Measured properties

NaNiFe2(AsO4)3 | lab-measured | unit cell a = 7.06 Å, b = 9.38 Å, c = 19.63 Å
(SnS)1.17NbS2 (orthorhombic misfit layer, NbS2 sublattice of misfit compound) | lab-measured | unit cell a = 3.321 Å, b = 5.752 Å, c = 11.763 Å
CaTl (Pm-3m, CsCl type) | lab-measured | unit cell a = 3.85 Å
K4Fe(CN)6(H2O)3 (I41/a, tetragonal) | lab-measured | unit cell a = 9.394 Å, c = 33.72 Å
P4N4Cl8 (P42/n, tetragonal) | lab-measured | unit cell a = 10.82 Å, c = 5.97 Å
PbO2 (α (orthorhombic), axes may be relabelled to match related structures) | lab-measured | unit cell a = 5.497 Å, b = 4.947 Å, c = 5.951 Å
TlPb4Sb7As2S18 (boscardinite) | lab-measured | unit cell a = 8.093 Å
Sb2Te (trigonal) | lab-measured | unit cell a = 4.274 Å, c = 17.652 Å
LiF (equal to 2d of 200 planes) | lab-measured | unit cell a = 4.028 Å
Ag2Hg3 (γ, cubic, composition given as 56-57% Hg) | lab-measured | unit cell a = 10.046 Å
KGd(WO4)2 (monoclinic I2/c) | lab-measured | unit cell a = 8.08 Å
KNa(SO4) (aphthitalite, P3m) | lab-measured | unit cell a = 5.607 Å, c = 7.177 Å
NdTaO4 (M (monoclinic)) | lab-measured | unit cell a = 5.51 Å, b = 11.23 Å, c = 5.11 Å
NaOH(H2O)3.5 (monoclinic) | lab-measured | unit cell a = 11.64 Å, c = 6.49 Å
Mg2La (Fd-3m, C15) | lab-measured | unit cell a = 8.774 Å
K2UF6 (Fm-3m, α, cubic fluorite) | lab-measured | unit cell a = 5.934 Å